Measured properties

composition	refractive index (measured)
Nd2O3 (film, at 550 nm, substrate at 300 C)	2
PbSO4 (at 623.9 nm, anglesite, greatest principal value, 291 K)	1.89
Bi1Tb2Fe4.5Ga0.5O12 (film, at 1550 nm, garnet)	2.344
CdTe (at 1030 nm)	2.849
KBr (at 3500 nm)	1.534
K2Cr2O7 (P-1, at 589 nm, lopezite, middle principal value)	1.732
Mo (at 622 nm, bulk sample)	3.56
Na2CO3(H2O)10 (at 589 nm, least principal value, 298 K)	1.405
ZnS (at 800 nm)	2.32
TiO2 (P42/mnm, at 450 nm, rutile, along c)	3.174
Ca2BAsO4(OH)4 (at 589 nm, cahnite, in the basal plane)	1.662
Ca3Cr2(SiO4)3 (at 589 nm, uvarovite garnet)	1.86